Values from experiment

## Bi0.67Cu3Ti4O12 (Im-3, powder, CaCu3Mn4O12 type, for Bi-O)
Measured results
bond length: 2.56 Å

## NiSO4(H2O)6 (water H2O(3), second H, for O-H)
Measured results
bond length: 0.96 Å

## Zr80Pt20 (icosahedral quasicrystal, for Zr-Zr)
Measured results
bond length: 3.23 Å

## RbCl (Fm-3m, NaCl structure, half the experimental lattice constant, for Rb-Cl)
Measured results
bond length: 3.29 Å

## CuF2 (shortest of several unequal bonds, for Cu-F)
Measured results
bond length: 1.91 Å

## Mg2Si2O6 (P21/c, primitive clinopyroxene (clinoenstatite), mean of 6, M2 site, for Mg-O)
Measured results
bond length: 2.144 Å

## Ba2MnSe3 (Ba2MnS3 type, orthorhombic, shortest Mn-Se distance, to terminal Se, for Mn-Se)
Measured results
bond length: 2.524 Å

## Ba2BiInSe5 (Cmc21, shortest Bi-Se bond, to apical Se3, for Bi-Se)
Measured results
bond length: 2.706 Å

## AgSbTe2 (Pm-3m, powder, mixed Ag/Sb site to Te, for Ag-Te, 295 K)
Measured results
bond length: 3.0394 Å

## InSe (R3m, for In-Se)
Measured results
bond length: 2.64 Å

## YBa2Cu4O8 (Cmmm, Y-124, Cu2-O3 bond, two equal, for Cu-O)
Measured results
bond length: 1.95 Å

## Mn2O3 (mean metal-ligand distance, 6-coordinate, for Mn-O)
Measured results
bond length: 2.01 Å

## LiCrS2 (for Cr-S)
Measured results
bond length: 2.4 Å

## Rb2ZrF6 (average Zr-F, six-coordinate Zr, for Zr-F)
Measured results
bond length: 2.04 Å

## CaIrO3 (Cmcm, post-perovskite (CaIrO3 type), average over octahedron, for Ir-O)
Measured results
bond length: 2.023 Å

## SbCl3 (one shortest bond, for Sb-Cl)
Measured results
bond length: 2.34 Å

## RbBr (for Rb-Br, 298 K)
Measured results
bond length: 3.445 Å

## EuH2 (for Eu-H)
Measured results
bond length: 2.45 Å

## H2O (P63/mmc, ice Ih, hydrogen-bonded oxygen-oxygen distance, for O-O)
Measured results
bond length: 2.76 Å

## HCl (Fm-3m, β, deuterated, DCl, for D-Cl, 118.5 K)
Measured results
bond length: 1.17 Å

## BaSnO3 (perovskite, for Sn-O)
Measured results
bond length: 2.05 Å

## Na2UF6 (γ, orthorhombic, for U-F)
Measured results
bond length: 2.38 Å

## GaN (P63mc, wurtzite, three basal bonds, for Ga-N)
Measured results
bond length: 1.949 Å

## NbO2 (rutile type, the four equal bonds of the octahedron, for Nb-O)
Measured results
bond length: 2.079 Å

## BeO (for Be-O)
Measured results
bond length: 1.6 Å

## CuI (F-43m, zincblende, for Cu-I)
Measured results
bond length: 2.64 Å

## AgMo6S8 (rhombohedral, intracluster d1, longer Mo-Mo bond in Mo6 octahedron, for Mo-Mo)
Measured results
bond length: 2.804 Å

## Ho2Si2O7 (RE Di B, mean over 8-coordinated Ho site, first and second sites, for Ho-O)
Measured results
bond length: 2.42 Å

## CsIBr2 (shorter of two unequal bonds, for I-Br)
Measured results
bond length: 2.62 Å

## BeS (for Be-S)
Measured results
bond length: 2.105 Å

## Y3Fe62B14 (Im-3m, between Fe j and Fe k sites, for Fe-Fe)
Measured results
bond length: 2.354 Å

## BaTiSi3O9 (mean Si-O distance in the silicate tetrahedra, for Si-O)
Measured results
bond length: 1.622 Å